When Al (for Zn, 688 to 928 K) is measured, the diffusion prefactor D0 is 0.325 cm²/s.
When CsF (doped with precursor 133I, for Xe, 423 to 773 K) is measured, the diffusion prefactor D0 is 0.082 cm²/s.
When Li (bcc, divacancy term of two-exponential fit, for Li) is measured, the diffusion prefactor D0 is 9.5 cm²/s.
Researchers measured Co56Cr18Ni26 (polycrystal, for Co, 1373 to 1623 K) and found that its diffusion prefactor D0 is 0.4 cm²/s.
Researchers measured KCl (for Kr, 450 to 520 K) and found that its diffusion prefactor D0 is 8e-05 cm²/s.
When Si (intrinsic Si, for B) is measured, the diffusion prefactor D0 is 0.87 cm²/s.
When GaAs (for C) is measured, the diffusion prefactor D0 is 5e-08 cm²/s.
When Mo (Im-3m, bcc, for O) is measured, the diffusion prefactor D0 is 0.028 cm²/s.
When Ti (α, for P, in the basal plane, 973 to 1123 K) is measured, the diffusion prefactor D0 is 4.7 cm²/s.
Researchers measured Cu (Fm-3m, fcc, self-diffusion, for Cu) and found that its diffusion prefactor D0 is 0.78 cm²/s.
Researchers measured ZnO (effective diffusivity, O-rich conditions, for Li, 723 to 873 K) and found that its diffusion prefactor D0 is 0.015 cm²/s.
When Al (for Si, 617 to 904 K) is measured, the diffusion prefactor D0 is 0.346 cm²/s.
When KBr (powder, Pb2+ diffusant, high-concentration limit, for Pb, 548 to 673 K) is measured, the diffusion prefactor D0 is 0.0015 cm²/s.
When Si (for As, 1433 to 1663 K) is measured, the diffusion prefactor D0 is 0.065 cm²/s.
When Nb (for Ta, 1373 to 2346 K) is measured, the diffusion prefactor D0 is 1 cm²/s.
Researchers measured Mg (P63/mmc, hcp, for Mg) and found that its diffusion prefactor D0 is 1 cm²/s.
When Si (neutral-vacancy component of diffusivity, for B) is measured, the diffusion prefactor D0 is 0.037 cm²/s.
Researchers measured Mg (polycrystal, for In, 745 to 883 K) and found that its diffusion prefactor D0 is 0.052 cm²/s.
When V (bcc, divacancy term of two-exponential fit, for V) is measured, the diffusion prefactor D0 is 7.5 cm²/s.
Researchers measured V0.01Zr0.99 (polycrystal, for Zr, 1166 to 1480 K) and found that its diffusion prefactor D0 is 5.9e-05 cm²/s.
Researchers measured Pb (chemical diffusion, 0-4 at% Hg, for Hg, 450 to 470 K) and found that its diffusion prefactor D0 is 0.35 cm²/s.
When Cu0.69Zn0.31 (for Zn, 873 to 1173 K) is measured, the diffusion prefactor D0 is 0.73 cm²/s.
When NaCl (vacancy-pair contribution, for Na, 943 to 1043 K) is measured, the diffusion prefactor D0 is 1100 cm²/s.
Researchers measured Ge (for Co, 900 to 1200 K) and found that its diffusion prefactor D0 is 0.16 cm²/s.